Laboratory data

formula & method & piezoelectric coefficient d15 [pC/N] \\
\hline
LiNbO3 (trigonal) & experiment & 74 \\
KNbO3 (orthorhombic) & experiment & 215 \\
Pb0.988(Ti0.48Zr0.52)0.976Nb0.024O3 (ceramic, tetragonal perovskite, poled ceramic) & experiment & 584 \\
LiGaO2 & experiment & -6.9 \\